composition	Néel temperature (measured) [K]
Gd2Ni2Mg (P4/mbm, Mo2FeB2 type)	49
PuPt (Cmcm, CrB type, ferromagnetic below 19 K)	44
MnF2 (tetragonal)	67.3
TbAlGe (YAlGe type, upper of two antiferromagnetic transitions)	39
(NH3)K2RbC60 (powder)	67
YBa2Cu2.8Co0.2O6.75 (powder, Cu2 plane-site ordering, approximate)	226
FeSiO3 (ferrosilite)	43
ErCrO3	133
Na2NiAlF7 (weberite)	18
MnGa2O4 (Fd-3m, spinel)	32
Sr2CoMoO6 (B-site ordered perovskite)	34
Tb (onset of screw structure)	230